Experimental results

| composition | magnetic order, experimental |
|---|---|
| Cu2FeGeS4 (briartite) | antiferromagnetic |
| NpP (longitudinal moment wave, commensurate below 74 K) | antiferromagnetic |
| Na2NiFeF7 | ferrimagnetic |
| CaFeAsF (orthorhombic) | antiferromagnetic |
| NiF2 (tetragonal, rutile-related) | antiferromagnetic |
| La0.33Ca0.67MnO3 (CE-type) | antiferromagnetic |
| Fe2O3 (hematite, below Morin transition near 260 K) | antiferromagnetic |
| Cr0.991Ru0.009 | antiferromagnetic |